Experimental results

## Se (monoclinic, to metallic state)
Experimental results
transition pressure: 23 GPa

## HgTe (HgS type (B9), to B1 (NaCl type), 298 K)
Experimental results
transition pressure: 8 GPa

## AgI (I-II phase boundary, 369.3 K)
Experimental results
transition pressure: 0.29 GPa

## Fe2O3 (maghemite, to hematite, irreversible)
Experimental results
transition pressure: 30 GPa